composition	work function (lab-measured) [eV]
C (zero-temperature intercept of linear fit in T)	4.39